Values from experiment

WSi2 (film, lowest reported thin-film value, 295 K) was studied experimentally, and its resistivity equals 27 μΩ cm. C16Br2 (conductivity, in the basal plane, 298 K) was studied experimentally, and its resistivity equals 5 μΩ cm. As measured, Mg (conductivity) is found to have a resistivity of 4.537 μΩ cm. As measured, Tm (hcp, 293 K) is found to have a resistivity of 65 μΩ cm. Cu0.480Ni0.520 (alloy, composition converted from wt%, 100 K) was studied experimentally, and its resistivity equals 50.22 μΩ cm. Sr (600 K) was studied experimentally, and its resistivity equals 26.7 μΩ cm. Ag (fcc, 293 K) was studied experimentally, and its resistivity equals 1.586 μΩ cm. Pr (hexagonal, 290 to 300 K) was studied experimentally, and its resistivity equals 70 μΩ cm.